Experimental results

composition	diffusion prefactor D0 (experimental) [cm²/s]
Si (for Se, 1073 to 1523 K)	2.47
Fe0.6602Mn0.3398 (polycrystal, for Fe, 1263 to 1573 K)	0.6
Ge (for Sb)	3.2
Ag0.989Tl0.011 (polycrystal, for Tl, 913 to 1073 K)	0.72
V (chemical diffusion, for N, 333 to 2098 K)	0.0417
InSb (for Cd)	1.23e-09
Se (P3121, grey, hexagonal, for Se, in the basal plane, 425 to 488 K)	100
Fe0.2Ni0.8 (polycrystal, for Ni, 1286 to 1508 K)	4.8
Ge (apparent diffusivity, dissociative mechanism, for Au)	225
NaCl (saturation value, fully associated complexes, for Cd, 548 to 773 K)	0.0206
SiC (from vapor phase, for B)	3.2
Y (polycrystal, α, for Fe, 1173 to 1603 K)	0.018